Gd (P63/mmc, A3) was studied experimentally, and its unit cell equals a = 3.64 Å, c = 5.8 Å.